Experimental results

Experiments find that CaF2 (average index) has a refractive index of 1.434. Experiment gives BaMg2LiAl3(SiO3)4(OH)8 (at 589 nm, balipholite, greatest principal value) a refractive index of 1.601. Experiments find that CsBr (long-wavelength electronic limit n_inf, extrapolated) has a refractive index of 1.669. Experiments find that Ca(AlSi2O6)2(H2O)2 (at 589 nm, wairakite, greatest principal value) has a refractive index of 1.502. Experiments find that ZnSO4(H2O)7 (at 589 nm, goslarite, middle principal value) has a refractive index of 1.48. Experiments find that PbMoO4 (at 630 nm) has a refractive index of 2.4. Experiment gives Sb (at 400 nm, in the basal plane) a refractive index of 0.9898. Experiments find that CaSO4 (at 589 nm, soluble anhydrite, in the basal plane) has a refractive index of 1.505. Experiment gives K4Mn2(SO4)4(H2O)3 (at 589 nm) a refractive index of 1.512. Experiment gives Na2Mg2Si2O7 (at 589 nm, greatest principal value) a refractive index of 1.654. Experiment gives KNaCuSi4O10 (P-1, at 589 nm, litidionite, greatest principal value) a refractive index of 1.582. Experiments find that Na4P2O7(H2O)10 (single listed value) has a refractive index of 1.4525.